Researchers measured BiFeO3 (rhombohedrally distorted perovskite) and found that its ferroelectric Curie temperature is 1090 K.

When BaTi2O5 (monoclinic, grown in reducing atmosphere) is measured, the ferroelectric Curie temperature is 703 K.

When Fe3B7O13Br (boracite, -43m to mm2 transition, first order) is measured, the ferroelectric Curie temperature is 495 K.

When KNbO3 (perovskite, cubic-tetragonal transition) is measured, the ferroelectric Curie temperature is 683 K.

Researchers measured SbSBr (vapor transport grown) and found that its ferroelectric Curie temperature is 22.8 K.

When K0.95Li0.05Ta0.4Nb0.6O3 (dielectric peak) is measured, the ferroelectric Curie temperature is 440 K.

Researchers measured KH2PO4 (tetragonal paraelectric, approximate) and found that its ferroelectric Curie temperature is 122 K.

When GaV4S8 (improper, at Jahn-Teller structural transition from cubic F-43m to rhombohedral R3m) is measured, the ferroelectric Curie temperature is 44 K.

Researchers measured DyMnO3 (onset of cycloidal Mn order, spin-driven) and found that its ferroelectric Curie temperature is 18 K.

Researchers measured SbSeI and found that its ferroelectric Curie temperature is 223 K.

When Pb2FeTaO6 (ceramic) is measured, the ferroelectric Curie temperature is 243 K.

When Pb(Zn0.305Nb0.61Ti0.085)O3 (cubic to tetragonal on cooling, relaxor, approximate) is measured, the ferroelectric Curie temperature is 450 K.

Researchers measured KTa0.66Nb0.34O3 (from Curie-Weiss fit) and found that its ferroelectric Curie temperature is 271 K.

Researchers measured LiNbO3 (congruent composition, Li/Nb = 0.942) and found that its ferroelectric Curie temperature is 1411 K.

When CuO (magnetically induced ferroelectricity, upper limit of multiferroic phase) is measured, the ferroelectric Curie temperature is 230 K.

Researchers measured CsH2PO4 and found that its ferroelectric Curie temperature is 151.5 K.